Reported measurements

FeNi (disordered alloy) by measurement -> Curie temperature 770 K
Pt0.99Fe0.01 by measurement -> Curie temperature 6 K
BiMn0.9Fe0.1O3 (monoclinic phase II) by measurement -> Curie temperature 98 K
Ba2NiReO6 by measurement -> Curie temperature 18 K
Ho0.75Pr0.25Al2 (in a field of 19 kOe) by measurement -> Curie temperature 40 K
Sr2FeMoO6 (ordered double perovskite) by measurement -> Curie temperature 420 K
Pr0.7Ca0.3CoO3 (Pnma, orthorhombic perovskite) by measurement -> Curie temperature 50 K
Co61.6Fe4.2Ni2.2Si12B20 (amorphous, melt-quenched ribbon, water quenched) by measurement -> Curie temperature 480 K